Measured properties

Task: give the experimental result for ErMnAl (Fd-3m, MgCu2 type).
Answer: magnetic order antiferromagnetic

Q: What magnetic order has been measured for Y1.5Nd0.5BaNiO5?
A: antiferromagnetic.